Experimental results

| composition | work function [kcal/mol], measured |
|---|---|
| W (polycrystal, clean filament) | 103 |